{"formula": "PbS (low temperature, longitudinal)", "source": "experimental", "electron mass [m_e]": 0.105}
{"formula": "Si (mean value)", "source": "experimental", "electron mass [m_e]": 1.1}
{"formula": "InAs (averaged effective mass)", "source": "experimental", "electron mass [m_e]": 0.023}
{"formula": "CdS (average value, n-type)", "source": "experimental", "electron mass [m_e]": 0.17}
{"formula": "Cu2O (cubic)", "source": "experimental", "electron mass [m_e]": 0.98}
{"formula": "SiO2 (amorphous, film, tunnelling effective mass, thermally grown thin oxide)", "source": "experimental", "electron mass [m_e]": 0.5}
{"formula": "AgCl", "source": "experimental", "electron mass [m_e]": 0.399}
{"formula": "Ga0.5In0.5Sb (polycrystal, 1.2e+19 carriers per cm³, n-type, 300 K)", "source": "experimental", "electron mass [m_e]": 0.065}
{"formula": "HgSe (95 K)", "source": "experimental", "electron mass [m_e]": 0.019}
{"formula": "ZnSe (zone-centre band edge, estimated for 0 K, 0 K)", "source": "experimental", "electron mass [m_e]": 0.16}
{"formula": "CdSe (4 K)", "source": "experimental", "electron mass [m_e]": 0.13}
{"formula": "Zn0.07Hg0.93Se (1.9e+16 carriers per cm³, 1.6 to 10 K)", "source": "experimental", "electron mass [m_e]": 0.01}
{"formula": "Bi2Te3 (R-3m, pocket principal axis m1)", "source": "experimental", "electron mass [m_e]": 0.021}
{"formula": "Si (298 K)", "source": "experimental", "electron mass [m_e]": 0.26}
{"formula": "PbSe (Fm-3m, rock salt, L valley, longitudinal, 4.2 K)", "source": "experimental", "electron mass [m_e]": 0.07}
{"formula": "CdS (P63mc, wurtzite, 300 K)", "source": "experimental", "electron mass [m_e]": 0.2}
{"formula": "Si (average effective mass)", "source": "experimental", "electron mass [m_e]": 0.32}
{"formula": "Ag2Te (Fm-3m, β)", "source": "experimental", "electron mass [m_e]": 0.11}
{"formula": "GaAs (density-of-states)", "source": "experimental", "electron mass [m_e]": 0.06}
{"formula": "PbTe (Fm-3m, NaCl type, type of average not stated; anisotropy 12, 4 K)", "source": "experimental", "electron mass [m_e]": 0.034}
{"formula": "GaN0.00095As0.99905 (film, undoped epilayer, free-to-bound transitions, 30 K)", "source": "experimental", "electron mass [m_e]": 0.13}
{"formula": "CdTe (along [110], 1.5 K)", "source": "experimental", "electron mass [m_e]": 0.096}
{"formula": "GaSb (cubic, Gamma valley, low temperature)", "source": "experimental", "electron mass [m_e]": 0.039}
{"formula": "InP (band edge)", "source": "experimental", "electron mass [m_e]": 0.079}
{"formula": "Ge (Fd-3m, diamond, density-of-states average)", "source": "experimental", "electron mass [m_e]": 0.56}
{"formula": "SiC (F-43m, 3C, transverse)", "source": "experimental", "electron mass [m_e]": 0.24}